Values from experiment

Sm3Fe24Cr5 (Nd3(Fe,Ti)29 type) by measurement -> monoclinic angle β 96.902 °
NpS3 (ZrSe3 type) by measurement -> monoclinic angle β 99.5 °
BaCaB2O5 by measurement -> monoclinic angle β 117 °
KAlP2O7 (monoclinic, alternative cell with beta 122.5 deg) by measurement -> monoclinic angle β 122.5 °
FeSiO3 (clinoferrosilite, 298 K) by measurement -> monoclinic angle β 108.43 °
NaCa2Al5Si13O36(H2O)16 (stilbite, F2/m setting) by measurement -> monoclinic angle β 91 °
(La0.20Sm0.20Dy0.21Er0.20Nd0.19)2O3 (powder, B-type (monoclinic, Sm2O3 type), splat quenched from melt, 298 K) by measurement -> monoclinic angle β 100.63 °
CaAl2Si4O12(H2O)2 (wairakite, monoclinic) by measurement -> monoclinic angle β 90.5 °